When InP (amorphous, film, zero-frequency limit, electronic part only, 298 K) is measured, the refractive index is 3.5.
Researchers measured NaCa3(UO2)(CO3)3(SO4)F(H2O)4 (at 589 nm, dehydrated schröckingerite, dried 4 h at 75 C, least principal value) and found that its refractive index is 1.518.
Researchers measured Na3VO4(H2O)12 (at 589 nm, along c, 298 K) and found that its refractive index is 1.5232.
Researchers measured NH4H2AsO4 (at 300 nm, along c) and found that its refractive index is 1.5754.